formula, source, resistivity [μΩ cm]
"Ag (fcc, 273 K)", measured, 1.47
"ZrSi2 (film, approximate, thin film)", measured, 35
Pt0.823Ru0.177 (composition converted from weight percent), measured, 43
"Au (commercially pure, 293 K)", measured, 2.2
"Ni (high purity, <0.1% impurities, 298 K)", measured, 7
"Sn (A5, in the basal plane, 273 K)", measured, 9.3
"Ni (polycrystal, 573.2 K)", measured, 22.5
"Ru (hexagonal, 273 K)", measured, 7.3
"Fe (approximate value, 298 K)", measured, 9.8
HoB4 (300 K), measured, 30
"Al69.7Ni20.3Co10 (decagonal quasicrystal, in quasiperiodic plane, in the basal plane, 298 K)", measured, 303
"Pd (annealed at 650 C, 1073 K)", measured, 36.7
"Ca70Mg30 (amorphous, metallic glass)", measured, 43.7
"Cu (ideal, residual resistivity subtracted, 295 K)", measured, 1.7
Cd (73 K), measured, 1.66
Ni (273 K), measured, 6.13
"TlOF (oxygen-deficient, TlO1-xF, 300 K)", measured, 400
"Ta (bcc, 298 K)", measured, 12.5
"Dy (P63/mmc, hcp, along c, 300 K)", measured, 77.4
Fe (300 K), measured, 9.5
"Cu (fcc, 293 K)", measured, 1.694
"Fe (conductivity, 298 K)", measured, 10
"Lu (polycrystal, residual resistivity subtracted, 150 K)", measured, 26
Cu (fcc), measured, 1.6
"W (printed as conductivity, 273 K)", measured, 5
Cu0.5275Pd0.4725 (273 K), measured, 35.31
"NbB2 (probably sintered sample, 298 K)", measured, 25.7
Mo (298 K), measured, 5.71
Cu0.925Au0.075 (400 K), measured, 5.99
Be (573.2 K), measured, 12.2
Cu0.5082Au0.4918 (293 K), measured, 14.09
Fe0.8Co0.2 (303 K), measured, 19.34